Values from experiment

| formula | piezoelectric coefficient d15 [pC/N], measured |
|---|---|
| (Pb(Zn0.3333Nb0.6667)O3)0.92(PbTiO3)0.08 (poled along pseudocubic [001]) | 159 |
| BaTiO3 (ceramic, perovskite, tetragonal, poled) | 260 |